Measured properties

compound, source, formation enthalpy [kJ/mol]
Fe3Si (298 K), measured, -103
ZnI2 (298 K), measured, -208
LiNO2, measured, -408
NbO2, measured, -794
"NaAlO2 (Pna21, 298 K)", measured, -1130
"Al(OH)3 (P21/c, bayerite, 298 K)", measured, -1290
LiHSO4, measured, -1140
"BaI2 (Pnma, 298 K)", measured, -602